formula & method & core-level binding energy [eV] \\
\hline
Sc (L2, for Sc) & experiment & 407 \\
LiNi0.77Co0.1Mn0.1Cr0.03O2 (2p3/2, fitted Ni3+ component, C 1s = 284.6 eV, for Ni) & experiment & 855.7 \\